Measured properties

composition	Curie temperature (lab-measured) [K]
Cd0.2Co0.8Fe2O4 (Fd-3m, ceramic, spinel, approximate)	780
La0.67Sr0.33MnO3 (film, on SrTiO3 single crystal substrate)	332
La0.5Ca0.3MnO3 (orthorhombic perovskite, at 500 Oe)	248
PrCo12B6 (R-3m)	157.7
La0.7Sr0.3MnO3 (perovskite)	380
Ni2Mn0.75Cu0.25Ga	307
ErTiO3 (Pnma)	41
Tb (bulk, ferromagnetic to antiferromagnetic transition)	220
Pr0.5Ca0.5Mn0.94Cr0.06O3 (perovskite)	150
YbRhSb (Pnma, TiNiSi type, weak ferromagnetism, probably canted antiferromagnet)	2.7
Cs2MnCoF6 (12R)	53
MnCoGe (Pnma, TiNiSi type, approximate, stoichiometric)	345